Values from experiment

## Rb2MnBr4(H2O)2 (P-1, extrapolated to zero field)
Measured results
Néel temperature: 3.35 K